Measured properties

La (printed as specific gravity) by measurement -> density 6.15 g/cm³
Zr (specific gravity of solid metal) by measurement -> density 6.53 g/cm³
Cu6WSnS8 (cubic, X-ray density) by measurement -> density 4.917 g/cm³
Rb2MnCl4 (I4/mmm, K2NiF4 type) by measurement -> density 2.96 g/cm³